{"formula": "Zn (extrapolated to infinite temperature)", "source": "experimental", "Debye temperature [K]": 190}
{"formula": "Au (Fm-3m, fcc, calorimetric)", "source": "experimental", "Debye temperature [K]": 185}
{"formula": "Cu (from data near half the Debye temperature, calorimetric)", "source": "experimental", "Debye temperature [K]": 310}
{"formula": "Cu (from experimental elastic constants, elastic)", "source": "experimental", "Debye temperature [K]": 332}
{"formula": "Ti (P63/mmc, hcp, from specific heat between θ/2 and θ, calorimetric)", "source": "experimental", "Debye temperature [K]": 360}
{"formula": "Fe (bcc, mean value)", "source": "experimental", "Debye temperature [K]": 420}
{"formula": "Eu (low-temperature value)", "source": "experimental", "Debye temperature [K]": 107}
{"formula": "Rh (from data between half the Debye temperature and the Debye temperature, calorimetric)", "source": "experimental", "Debye temperature [K]": 350}
{"formula": "VB2 (calorimetric)", "source": "experimental", "Debye temperature [K]": 693}
{"formula": "Cd (best overall fit to heat capacity data, calorimetric)", "source": "experimental", "Debye temperature [K]": 209}
{"formula": "NaCl (derived from measured elastic moduli at T, elastic, 450 K)", "source": "experimental", "Debye temperature [K]": 291}
{"formula": "Al (from heat capacity near half the Debye temperature, calorimetric)", "source": "experimental", "Debye temperature [K]": 385}
{"formula": "KF (calorimetric)", "source": "experimental", "Debye temperature [K]": 340}
{"formula": "Pr0.5Pt4Ge12 (polycrystal, nominal composition, impurity phases present, calorimetric)", "source": "experimental", "Debye temperature [K]": 198}
{"formula": "Cu (from T^3 law applied to heat capacity at 20 K, calorimetric, 20 K)", "source": "experimental", "Debye temperature [K]": 319}
{"formula": "K (high-temperature value, T > theta/5, calorimetric)", "source": "experimental", "Debye temperature [K]": 100}
{"formula": "Th0.99U0.01 (calorimetric)", "source": "experimental", "Debye temperature [K]": 161.9}
{"formula": "Al2O3", "source": "experimental", "Debye temperature [K]": 1040}
{"formula": "CsGa(SeO4)2(H2O)12 (counted per ion, not per atom, elastic)", "source": "experimental", "Debye temperature [K]": 118}
{"formula": "Al (fit to heat capacity over wide temperature range, calorimetric)", "source": "experimental", "Debye temperature [K]": 396}
{"formula": "NbN0.73C0.17 (Fm-3m, B1, computed per mole of metal atoms, not per mole of all atoms, calorimetric)", "source": "experimental", "Debye temperature [K]": 347}
{"formula": "Fe (fit where Cv is about half the Dulong-Petit value, calorimetric)", "source": "experimental", "Debye temperature [K]": 420}
{"formula": "KCl (Fm-3m, rock salt, from room-temperature elastic constants, Hill average, elastic, 298 K)", "source": "experimental", "Debye temperature [K]": 230}
{"formula": "CsF (Fm-3m, NaCl type, elastic)", "source": "experimental", "Debye temperature [K]": 157}
{"formula": "Na8Si46 (clathrate type-I, diffraction)", "source": "experimental", "Debye temperature [K]": 570}
{"formula": "Cu (fcc, low-temperature limit, derived from elastic moduli, elastic)", "source": "experimental", "Debye temperature [K]": 344}
{"formula": "LaRhSi3 (I4mm, BaNiSn3 type, calorimetric)", "source": "experimental", "Debye temperature [K]": 357}
{"formula": "Be (Debye fit to heat capacity where Cv is about half the Dulong-Petit value, calorimetric)", "source": "experimental", "Debye temperature [K]": 1000}
{"formula": "Ni (Debye fit where cv is half the Dulong-Petit value, calorimetric)", "source": "experimental", "Debye temperature [K]": 375}
{"formula": "K (approximate, from temperature dependence of 40K recoil-free fraction)", "source": "experimental", "Debye temperature [K]": 90}
{"formula": "Ru (Debye fit near T/theta = 0.3, calorimetric)", "source": "experimental", "Debye temperature [K]": 600}
{"formula": "Mo (Im-3m, bcc)", "source": "experimental", "Debye temperature [K]": 376}